Values from experiment

[experimental] Sb2O3 (γ): unit cell = a = 11.641 Å, b = 7.567 Å, c = 7.477 Å
[experimental] Cs0.88Sn1.88Bi3.12Te7 (orthorhombic): unit cell = a = 4.388 Å, b = 33.139 Å, c = 12.608 Å
[experimental] Al13Fe4 (monoclinic m-Al13Fe4): unit cell = a = 15.488 Å, b = 8.087 Å, c = 12.477 Å
[experimental] Cu2MnAl (Fm-3m, L21, 298 K): unit cell = a = 5.95 Å
[experimental] SmRh3 (P63/mmc, CeNi3 type): unit cell = a = 5.251 Å
[experimental] In3Tm (Pm-3m, ordered Cu3Au type): unit cell = a = 4.561 Å
[experimental] ErAuPb (F-43m, powder, MgAgAs type): unit cell = a = 6.694 Å
[experimental] Zr (Im-3m, β, bcc, high-temperature phase, 867 C): unit cell = a = 3.617 Å
[experimental] NH4H2PO4 (I-42d, tetragonal KDP type, 298 K): unit cell = a = 7.51 Å, c = 7.564 Å
[experimental] Te (P3121, α): unit cell = a = 4.45 Å, c = 5.93 Å
[experimental] CaCO3 (R-3c, powder, calcite): unit cell = a = 4.991 Å, c = 17.072 Å
[experimental] CdEr2S4 (Fd-3m, spinel): unit cell = a = 11.19 Å
[experimental] LaB6 (cubic): unit cell = a = 4.153 Å
[experimental] Tl2CaBa2Cu2O8 (powder, 2122, orthorhombic cell, oxygen content nominal, 8+delta): unit cell = a = 5.479 Å, b = 5.493 Å
[experimental] UO2F2 (R-3m, UO2F2 type): unit cell = a = 4.206 Å
[experimental] (NH4)2SiF6 (bararite, hexagonal): unit cell = a = 5.77 Å, c = 4.78 Å